Reported measurements

formula & method & second-harmonic coefficient [pm/V] \\
\hline
KH2AsO4 (at 694.3 nm, tetragonal, d14) & experiment & 0.41 \\
GaAs (at 10600 nm, d36) & experiment & 83 \\
Ba2NaNb5O15 (d33) & experiment & -18 \\
BaB2O4 (R3c, β, d22) & experiment & 2.2 \\
LiIO3 (at 1064.2 nm, d33, relative to quartz d11) & experiment & -5.2 \\
LiIO3 (α, d33) & experiment & 4.5 \\
LiNbO3 (d15) & experiment & 5.2 \\
AgGaGeS4 (d31) & experiment & 15 \\